Cu3SbS3 (298 K) | measured | standard entropy 269.5 J/(mol K)
KO2 (298 K) | measured | standard entropy 122.6 J/(mol K)
PuSe (298 K) | measured | standard entropy 92.1 J/(mol K)
CaAl2(Al2Si2O10)(OH)2 (margarite, 298.15 K) | measured | standard entropy 266.94 J/(mol K)
Bi (298 K) | measured | standard entropy 56 J/(mol K)
AlN (298 K) | measured | standard entropy 20.2 J/(mol K)
SiO2 (chalcedony, 298.15 K) | measured | standard entropy 41.34 J/(mol K)
FeS (iron-rich pyrrhotite, α, 298 K) | measured | standard entropy 60.29 J/(mol K)
NiCl2 (trigonal, 298 K) | measured | standard entropy 98 J/(mol K)
ZrMo2O8 (cubic, small chemical and phase impurities present, 298.15 K) | measured | standard entropy 254.3 J/(mol K)
CsO2 (298 K) | measured | standard entropy 142.3 J/(mol K)
Cu (Fm-3m, A1 (fcc), 298 K) | measured | standard entropy 33.3 J/(mol K)
La2W2O9 | measured | standard entropy 255 J/(mol K)
BeCl2 (α, 298 K) | measured | standard entropy 82.7 J/(mol K)
CaSe | measured | standard entropy 66.94 J/(mol K)
MgSO4(H2O)6 (298 K) | measured | standard entropy 348.2 J/(mol K)